Sn (α, cubic) by measurement -> standard entropy 44 J/(mol K)
CuO (298 K) by measurement -> standard entropy 42.68 J/(mol K)
As2O5 (amorphous, 298 K) by measurement -> standard entropy 105.4 J/(mol K)
Mg48Si34O85(OH)62 (antigorite, 298.15 K) by measurement -> standard entropy 3603 J/(mol K)
BaSe (298 K) by measurement -> standard entropy 89.6 J/(mol K)
PbO2 (298 K) by measurement -> standard entropy 71.8 J/(mol K)
KAlSi3O8 (sanidine, 298 K) by measurement -> standard entropy 232.9 J/(mol K)
Sr (α, 298 K) by measurement -> standard entropy 52.3 J/(mol K)